Measured properties

| formula | diffusion prefactor D0 [cm²/s], experimental |
|---|---|
| Si (intrinsic, neutral vacancy term, for P) | 3.85 |
| Ge (for O) | 0.4 |
| Se (for Se, along c) | 0.2 |
| W (for C, 1373 to 1873 K) | 0.0891 |
| CdTe (Cd saturation, for In, 873 to 1173 K) | 0.00171 |
| Co0.6Fe0.4 (fcc, interdiffusion, for Co-Fe, 1273 to 1673 K) | 0.0088 |
| Cr0.819Ni0.181 (bcc α, for Cr, 1423 to 1688 K) | 0.28 |
| Fe0.866Ni0.134 (γ, 0.03 wt% C, for Ni, 1373 to 1723 K) | 0.51 |
| Au0.8Ni0.2 (polycrystal, for Ni) | 0.82 |
| Sb (for Sb, in the basal plane) | 0.1 |
| Cu (for Cd) | 0.93 |
| Zr (P63/mmc, polycrystal, α, for Ta, 973 to 1073 K) | 100 |
| Fe (polycrystal, α and β, α phase stabilised by 1 wt% Be, for Be, 1073 to 1773 K) | 5.34 |
| InPd (polycrystal, for Pd, 996 to 1327 K) | 2.3 |
| W (Im-3m, bcc, for W) | 0.08 |
| Cr0.047Ni0.953 (polycrystal, for Cr, 1223 to 1473 K) | 6.37 |